Laboratory data

compound & method & linear thermal expansion coefficient [10⁻⁶/K] \\
\hline
BaPrCo2O6 (double perovskite, oxygen-deficient (O6-delta), wide-range average, may include chemical expansion, 323 to 1073 K) & experiment & 21.5 \\
HfW2O8 (ceramic, β) & experiment & -10.09 \\
KCl (100 to 600 K) & experiment & 37.7 \\
C (Fd-3m, diamond, CVD diamond, 1273 K) & experiment & 4.45 \\